## ZnSe (at 10600 nm, cubic, point group -43m)
Measured results
refractive index: 2.39

## BaTiSi3O9 (at 589 nm, benitoite, greatest principal value)
Measured results
refractive index: 1.8

## Al(OH)3 (at 589 nm, bayerite, single value)
Measured results
refractive index: 1.583

## FeSO4(H2O) (at 589 nm, szomolnokite, single value)
Measured results
refractive index: 1.623

## NaBi(MoO4)2 (I41/a, at 643.8 nm, scheelite type, in the basal plane)
Measured results
refractive index: 2.307

## BaAl2Si3O10(H2O)3 (P21212, at 589 nm, edingtonite, greatest principal value)
Measured results
refractive index: 1.557

## Ag (film, at 10000 nm, evaporated)
Measured results
refractive index: 10.69

## Au (film, at 1500 nm, evaporated, annealed at 400 C, 293 K)
Measured results
refractive index: 0.357

## Cu2AsO4(OH) (at 589 nm, olivenite, least principal value)
Measured results
refractive index: 1.77

## LiYF4 (n_infinity, electronic long-wavelength limit, in the basal plane)
Measured results
refractive index: 1.447

## YbOF (at 589 nm)
Measured results
refractive index: 1.8

## SiC (P63mc, at 671 nm, 4H, along c)
Measured results
refractive index: 2.6874

## As2S3 (amorphous, at 1000 nm, glass)
Measured results
refractive index: 2.4777

## InP (at 1239 nm)
Measured results
refractive index: 3.22

## CaCu(AsO4)(OH) (P212121, at 589 nm, conichalcite, least principal value)
Measured results
refractive index: 1.8

## As2S3 (amorphous, at 12000 nm)
Measured results
refractive index: 2.38

## Rb4Ce(SO4)4(H2O)3 (at 589 nm, middle principal value)
Measured results
refractive index: 1.564

## Ca2SiO4 (at 589 nm, γ (shannonite), least principal value)
Measured results
refractive index: 1.642

## CaF2 (Fm-3m, at 2019 nm, fluorite)
Measured results
refractive index: 1.424

## LiNbO3 (at 1064 nm, along c)
Measured results
refractive index: 2.155

## KSm(SO4)2(H2O) (P21/c, at 488 nm, least principal value, 298 K)
Measured results
refractive index: 1.556

## Al2O3 (R-3c, at 700 nm, α, corundum (ruby), ruby, about 0.05% Cr2O3, in the basal plane)
Measured results
refractive index: 1.763

## Be3Al2Si6O18 (at 589 nm, beryl, aquamarine variety, average, in the basal plane)
Measured results
refractive index: 1.58

## K1.2Li0.8Nb2O6 (at 633 nm, tetragonal (4mm), in the basal plane)
Measured results
refractive index: 2.277

## SiO2 (amorphous, film, deposited from SiH4 + O2 at 450 C, contains H)
Measured results
refractive index: 1.44

## NaBSi2O6(H2O) (at 589 nm, searlesite, least principal value)
Measured results
refractive index: 1.516

## BN (at 589 nm, 4-coordinate polymorph)
Measured results
refractive index: 2.117

## Ce(SO4)2(H2O)4 (orange form, middle principal value)
Measured results
refractive index: 1.689

## NiSeO4(H2O)6 (at 589 nm, tetragonal, along c)
Measured results
refractive index: 1.5125

## Fe3(PO4)2(H2O)8 (at 589 nm, vivianite, single value listed for anisotropic crystal)
Measured results
refractive index: 1.6

## Si (film, at 632.8 nm, approximate; polycrystalline film, annealed at 1050 C)
Measured results
refractive index: 4

## Ca2Al(PO4)2(OH) (P21/m, at 589 nm, bearthite, middle principal value)
Measured results
refractive index: 1.671